Experimental results

Experiments find that GaAs (vacuum cleaved, with Al, 300 K) has a Schottky barrier for holes of 0.5 eV.
Experiments find that Si (p-type, optical barrier height, with NiSi) has a Schottky barrier for holes of 0.4 eV.
Experiments find that Si (p-type, typical value, with Al) has a Schottky barrier for holes of 0.58 eV.
Experiments find that Si (p-type Si, epitaxial CoSi2, with CoSi2) has a Schottky barrier for holes of 0.46 eV.
Experiments find that AgInTe2 (ideality factor above 2.39, with Al) has a Schottky barrier for holes of 0.28 eV.
Experiment gives AlAs (interface Fermi level above valence-band maximum, with Au) a Schottky barrier for holes of 0.96 eV.
Experiment gives Si ((100) face, p-type Si, approximate, with YbSi1.8) a Schottky barrier for holes of 0.88 eV.
Experiment gives GaP ((110) face, with Cs) a Schottky barrier for holes of 1.34 eV.